Experimental results

- Mg2Al3 (Fd-3m, δ, cubic Fd3m): unit cell (experimental) a = 28.13 Å
- Ca2Y2(CO3)4(OH)2(H2O)3 (P41212, kamphaugite-(Y)): unit cell (experimental) a = 7.43 Å, c = 21.79 Å
- Ti(B0.69N0.24O0.04C0.03)1.65 (P6/mmm, film, AlB2 type, nanocrystalline sputtered film, approximate composition from AES): unit cell (experimental) a = 3.08 Å, c = 3.25 Å
- In2Te3 (α, ordered sphalerite type): unit cell (experimental) a = 18.4 Å
- BiOI (P4/nmm, tetragonal): unit cell (experimental) a = 3.98 Å, c = 9.13 Å
- InPO4(H2O)2 (β, monoclinic): unit cell (experimental) b = 10.23 Å
- MgCd0.4Zn0.6TiO4 (Fd-3m, powder, spinel): unit cell (experimental) a = 8.54 Å
- Zn0.6Cu0.4Cr0.5Gd0.02Fe1.48O4 (Fd-3m, powder, cubic spinel): unit cell (experimental) a = 8.39 Å